## KAlSiO4 (at 589 nm, kaliophylite, greatest principal value)
Lab-measured results
refractive index: 1.537

## AgCl (at 10600 nm)
Lab-measured results
refractive index: 1.98

## BaF2(HF)4.5 (at 589 nm)
Lab-measured results
refractive index: 1.36

## InF3 (at 589 nm, along c)
Lab-measured results
refractive index: 1.43

## BaClF (at 589 nm, in the basal plane, 298 K)
Lab-measured results
refractive index: 1.64

## LiAlSi2O6 (at 589 nm, spodumene, mineral, anisotropic)
Lab-measured results
refractive index: 1.67

## CeO2 (at 700 nm)
Lab-measured results
refractive index: 2.423

## MgO (infrared, 1-5 um)
Lab-measured results
refractive index: 1.71

## H2O (at 3200 nm, ice, 150 K)
Lab-measured results
refractive index: 2.07

## Rb3UF7
Lab-measured results
refractive index: 1.438

## SrB6O10(H2O)4 (at 589 nm, tunellite, least principal value)
Lab-measured results
refractive index: 1.519

## CuO (long-wavelength limit, n infinity)
Lab-measured results
refractive index: 2.54